Measured properties

compound & method & longitudinal speed of sound [km/s] \\
\hline
TiO2 (P42/mnm, rutile, direction in orthogonal axes, along [101]) & experiment & 9.667 \\